{"formula": "Si (donor (0/+), for B interstitial)", "source": "experimental", "defect level below the conduction band [eV]": 0.13}
{"formula": "Si (double donor, singly ionised Te+, doped to solubility limit, for Te)", "source": "experimental", "defect level below the conduction band [eV]": 0.44}
{"formula": "Si (electron-irradiated, for oxygen-vacancy pair)", "source": "experimental", "defect level below the conduction band [eV]": 0.17}
{"formula": "GaAs (deep donor, approximate value, undoped semi-insulating LEC, for As antisite (EL2))", "source": "experimental", "defect level below the conduction band [eV]": 0.75}